[experimental] Ge (78 K): electron mobility = 4.5 m²/(V s)
[experimental] HgSe (highest observed, directional freeze crystal, Hall, 77 K): electron mobility = 8 m²/(V s)
[experimental] InAs (film, LPE film, lead-gettered melt, 77 K): electron mobility = 9.1 m²/(V s)
[experimental] HgTe (300 K): electron mobility = 2.2 m²/(V s)
[experimental] InSb (1e+17 carriers per cm³, n-type bulk, rounded value, 298 K): electron mobility = 6 m²/(V s)
[experimental] ZnTe (298 K): electron mobility = 0.033 m²/(V s)
[experimental] InSb (film, 1e+16 carriers per cm³, n-type, undoped, 3.5 um layer on sapphire, Hall): electron mobility = 1.7 m²/(V s)
[experimental] InSb (approximate value, 298 K): electron mobility = 8 m²/(V s)